Values from experiment

Task: give the experimental result for Fe0.849P0.151 (amorphous, film, relative to alpha-iron, average, pulse-plated, 9.0 wt% P, for Fe, 300 K).
Answer: isomer shift 0.23 mm/s